| composition | refractive index, lab-measured |
|---|---|
| ZnO (at 589 nm, greatest principal value) | 2.02 |
| NaCl (at 4000 nm) | 1.52 |
| MgF2 (film, at 200 nm, ion beam sputtered) | 1.46 |
| KIO3 (at 589 nm, greatest principal value) | 1.832 |
| SrF2 (at 589 nm, 9-coordinated Sr, mean over crystal directions if anisotropic) | 1.482 |
| Re (at 886 nm, along c) | 2.44 |
| ZnS (at 450 nm, uniaxial crystal, in the basal plane) | 2.473 |
| Mn2(OH)(AsO4) (Pnnm, at 589 nm, eveite, least principal value) | 1.7 |